Band gap
- Cu3LuS3: 1.5 eV
- CoLu3: 0 eV